Measured properties

C (purest material, drift, 300 K) by measurement -> electron mobility 2000 cm²/(V s)
Si (film, 3.9e+20 carriers per cm³, phosphorus-doped polycrystalline PECVD film, Hall) by measurement -> electron mobility 30.69 cm²/(V s)